Table 6. Bandgap of some solids
Material	$E_g$ (eV)
MoAs₂	0
GaAs0.6P0.4	1.91